| formula | breakdown field [kV/cm], experimental |
|---|---|
| SrTiO3 (film, thin film on La0.67Sr0.33MnO3) | 6800 |
| GaAs (donor-doped) | 400 |